UPd₂Si₂
Bandgap: 0 eV

PdSe
Bandgap: 0.2 eV